How wide is the band gap in HgO? It's 2.2 eV. For Cs2Hg6S7, E_g = 1.63 eV.